{"formula": "GeSe0.35Te0.65 (cubic, 649 K)", "source": "measured", "unit cell": "a = 5.918 Å"}
{"formula": "Cu((UO2)3(SeO3)2O2)(H2O)8 (marthozite)", "source": "measured", "unit cell": "a = 6.988 Å, b = 16.454 Å, c = 17.223 Å"}
{"formula": "ZrF4(H2O)3 (triclinic)", "source": "measured", "unit cell": "a = 5.948 Å, b = 6.964 Å, c = 7.572 Å"}
{"formula": "Ba0.875Sr0.125MnO3 (R-3m, 9R)", "source": "measured", "unit cell": "a = 5.64 Å, c = 20.897 Å"}
{"formula": "Na4Al3Si9O24Cl (marialite, tetragonal)", "source": "measured", "unit cell": "a = 12.064 Å, c = 7.514 Å"}
{"formula": "Ni0.7Fe2.3O4 (Fd-3m, powder, spinel)", "source": "measured", "unit cell": "a = 8.348 Å"}
{"formula": "HoCo6Ge6 (P6/mmm, YCo6Ge6 type)", "source": "measured", "unit cell": "a = 5.074 Å, c = 3.91 Å"}
{"formula": "NaBr (Fm-3m, rock-salt (B1), 298 K)", "source": "measured", "unit cell": "a = 5.96 Å"}
{"formula": "Ba3Gd(PO4)3 (I-43d, powder, eulytite)", "source": "measured", "unit cell": "a = 10.465 Å"}
{"formula": "NiCr2O4 (tetragonal distorted spinel)", "source": "measured", "unit cell": "a = 8.248 Å, c = 8.454 Å"}
{"formula": "BaTi0.94Zr0.06O3 (powder, cubic)", "source": "measured", "unit cell": "a = 4.021 Å"}
{"formula": "FeSn2 (I4/mcm, C16)", "source": "measured", "unit cell": "a = 6.539 Å, c = 5.325 Å"}
{"formula": "Al2Mg5Si3O10(OH)8 (penninite (chlorite))", "source": "measured", "unit cell": "a = 5.32 Å, b = 9.21 Å"}
{"formula": "Cs12Na4Al16Si32O96(H2O)4 (Ia-3d, pollucite)", "source": "measured", "unit cell": "a = 13.69 Å"}
{"formula": "SnPb2O4 (PbPb2O4 type)", "source": "measured", "unit cell": "a = 8.74 Å, c = 6.31 Å"}
{"formula": "NpS3 (ZrSe3 type)", "source": "measured", "unit cell": "a = 5.36 Å, b = 3.87 Å"}
{"formula": "NaAl(CO3)(OH)2 (dawsonite)", "source": "measured", "unit cell": "b = 10.411 Å, c = 5.58 Å"}
{"formula": "K0.5Na0.5Ta0.05Nb0.95O3 (ceramic, perovskite, doped with 0.6 mol% Fe)", "source": "measured", "unit cell": "a = 3.997 Å, b = 3.956 Å, c = 4.01 Å"}
{"formula": "YBa2Cu3O7 (film, orthorhombic, epitaxial PLD film on SrTiO3)", "source": "measured", "unit cell": "a = 3.84 Å, b = 3.88 Å, c = 11.688 Å"}
{"formula": "TmPO4 (I41/amd, tetragonal)", "source": "measured", "unit cell": "a = 6.839 Å, c = 5.986 Å"}
{"formula": "Cu2CdSnS4 (298 K)", "source": "measured", "unit cell": "a = 5.586 Å"}
{"formula": "Ho2Fe17N3", "source": "measured", "unit cell": "a = 8.62 Å, c = 8.45 Å"}
{"formula": "PbTaS2 (hexagonal)", "source": "measured", "unit cell": "a = 3.3 Å"}
{"formula": "Li2PdF6 (P42/mnm, trirutile)", "source": "measured", "unit cell": "a = 4.61 Å, c = 8.98 Å"}